Laboratory data

Experiments find that Si (at 619.9 nm) has a reflectance of 35.1 %. Experiments find that FeS (at 450 nm, mackinawite, maximum of bireflectance, natural mineral) has a reflectance of 37 %. Experiments find that RhAs (Pnma, at 420 nm, cherepanovite, R2, higher of two polarisation values) has a reflectance of 40.5 %. Experiments find that Au (at 508 nm) has a reflectance of 50 %. Experiment gives Zn (at 1500 nm, polished, 15 deg incidence, silvered mirror reference, 298 K) a reflectance of 88.4 %. Experiment gives Na (at 546 nm, computed from measured optical constants) a reflectance of 96.5 %. Experiment gives Cu3FeS4 (at 580 nm, idaite, R2, polarised) a reflectance of 31.4 %. Experiment gives Al (film, at 400 nm, fresh vacuum-evaporated surface) a reflectance of 92.4 %. Experiment gives TlCu5SbS2 (at 580 nm, rohaite, R1, minimum for polarised light) a reflectance of 23.4 %. Experiments find that Pb10Ag3Sb11S28 (Pnma, at 400 nm, owyheeite, R1, lower of two polarisations) has a reflectance of 41.5 %. Experiments find that FeTiO3 (R-3, at 540 nm, ilmenite, minimum) has a reflectance of 18 %. Experiments find that Au (film, at 10000 nm, freshly evaporated mirror coating, normal incidence) has a reflectance of 99.4 %.